Experimental results

In the laboratory, LiOH (298 K) shows a density of 1.5 g/cm³.